Bi (heat of sublimation) by measurement -> cohesive energy 49.95 kcal/mol